Values from experiment

Si (indirect, 0 K) was studied experimentally, and its band gap equals 1.17 eV.
GaSb (F-43m, zincblende) was studied experimentally, and its band gap equals 0.81 eV.
As measured, GaAs (F-43m, sphalerite) is found to have a band gap of 1.34 eV.
As measured, Pb5Bi12Se23 (indirect) is found to have a band gap of 0.26 eV.
As measured, ZnS (hexagonal, 298 K) is found to have a band gap of 3.91 eV.
SrO was studied experimentally, and its band gap equals 5.8 eV.
As measured, GaP (0 K value listed with Varshni parameters, 0 K) is found to have a band gap of 2.34 eV.
As measured, GaN (w) is found to have a band gap of 3.51 eV.
As measured, PbTe (halite, 0 K) is found to have a band gap of 0.19 eV.
As measured, Si (298 K) is found to have a band gap of 1.09 eV.
As measured, GaN (P63mc, wurtzite, direct, 1.6 K) is found to have a band gap of 3.5 eV.
AlP (zincblende, 300 K) was studied experimentally, and its band gap equals 2.45 eV.
As measured, CuI (cubic (Td), direct) is found to have a band gap of 3.12 eV.
PbTe (Fm-3m, NaCl type) was studied experimentally, and its band gap equals 0.27 eV.
P (Cmce, black phosphorus, orthorhombic, resistivity and Hall effect) was studied experimentally, and its band gap equals 0.33 eV.
CuInS2 (I-42d, chalcopyrite, direct, A exciton series limit, wavelength-derivative reflection, 77 K) was studied experimentally, and its band gap equals 1.61 eV.
As measured, HgTe (F-43m, zincblende, zero-gap, direct, 298 K) is found to have a band gap of 0.0 eV.
V2O3 (approximate, insulating phase below about 150 K) was studied experimentally, and its band gap equals 0.6 eV.
GaP (77 K) was studied experimentally, and its band gap equals 2.32 eV.
As measured, ZnIn2Se4 (I-4, probably direct, photoconductivity and reflectivity) is found to have a band gap of 2.0 eV.
CuLaPbS3 (orthorhombic, approximate) was studied experimentally, and its band gap equals 1.5 eV.
AgInS2 (chalcopyrite, direct, A transition, electroreflectance, 77 K) was studied experimentally, and its band gap equals 1.9 eV.
CuGaSe2 (chalcopyrite) was studied experimentally, and its band gap equals 1.7 eV.
As measured, ZnO (average over anisotropy, 300 K) is found to have a band gap of 3.3 eV.